In the laboratory, SrCl2(H2O)6 (at 589 nm, trigonal, along c) shows a refractive index of 1.5.

According to lab measurements, Na2SO4 (at 589 nm, thenardite, least principal value) has a refractive index of 1.5.

In the laboratory, BeO (at 589 nm, in the basal plane) shows a refractive index of 1.7.

In the laboratory, Al2O3 (amorphous, film) shows a refractive index of 1.7.

In the laboratory, Ca4Al2Fe2O10 (at 589 nm, greatest principal value) shows a refractive index of 2.

According to lab measurements, CaB6O10(H2O)4 (at 589 nm, nobleite, greatest principal value) has a refractive index of 1.6.

In the laboratory, Al2O3 (R-3c, at 589.3 nm, corundum) shows a refractive index of 1.8.

In the laboratory, CaTiSiO5 (at 589 nm, sphene (titanite), greatest principal value) shows a refractive index of 2.

In the laboratory, MgF2 (film, approximate) shows a refractive index of 1.4.

According to lab measurements, Fe3(PO4)2(OH)2 (P21/c, at 589 nm, barbosalite, least principal value) has a refractive index of 1.8.

According to lab measurements, Cr (at 444 nm) has a refractive index of 2.4.

In the laboratory, Th(NO3)4(H2O)5 (at 589 nm, least principal value) shows a refractive index of 1.5.

According to lab measurements, ZnSe (film, visible) has a refractive index of 2.6.

According to lab measurements, BiOCl (P4/nmm, at 589 nm, tetragonal, E0_1 type) has a refractive index of 2.1.

In the laboratory, Sb (at 600 nm, along c) shows a refractive index of 2.6.

According to lab measurements, ZnAl4(OH)12SO4(H2O)3 (at 589 nm, greatest principal value) has a refractive index of 1.5.

According to lab measurements, CaMn(SiO4)(OH) (P212121, at 589 nm, mozartite, greatest principal value) has a refractive index of 1.9.

In the laboratory, CaTiSiO5 (at 671 nm, titanite, middle principal value) shows a refractive index of 1.9.

In the laboratory, BaTiSi3O9 (P-6c2, at 589 nm, benitoite, along c) shows a refractive index of 1.8.

According to lab measurements, SrCO3 (at 589 nm, strontianite, least principal value) has a refractive index of 1.5.

According to lab measurements, Be3Al2Si6O18 (at 589 nm, beryl, hydrothermal synthetic emerald, in the basal plane) has a refractive index of 1.6.

According to lab measurements, ZnO (at 529 nm, hexagonal, in the basal plane) has a refractive index of 2.

According to lab measurements, GaSe (at 3000 nm, along c) has a refractive index of 2.5.

According to lab measurements, KH2PO4 (at 579 nm, in the basal plane, 293 K) has a refractive index of 1.5.

According to lab measurements, CdS (at 10600 nm, in the basal plane) has a refractive index of 2.2.

In the laboratory, KB5O8(H2O)4 (at 650 nm, least principal value) shows a refractive index of 1.4.

In the laboratory, MoO3 (at 589 nm, least principal value) shows a refractive index of 2.2.

According to lab measurements, Mg2B6O11(H2O)15 (at 589 nm, kurnakovite, greatest principal value) has a refractive index of 1.5.

According to lab measurements, Al2O3 (sapphire, 0.1 wt% Ti-doped) has a refractive index of 1.8.

In the laboratory, Si (amorphous, film, at 600 nm, approximate) shows a refractive index of 4.5.

According to lab measurements, SiO2 (at 589 nm, α-tridymite, least principal value) has a refractive index of 1.5.

In the laboratory, AgCl (near infrared transmission peak) shows a refractive index of 2.